Laboratory data

In2Se3 by measurement -> band gap 1.5 eV